{"formula": "Zr2Be17 (1783 K)", "source": "experimental", "Young's modulus [GPa]": 68.9}
{"formula": "BaAl2Si2O8 (ceramic, celsian, flexural modulus, 298 K)", "source": "experimental", "Young's modulus [GPa]": 100}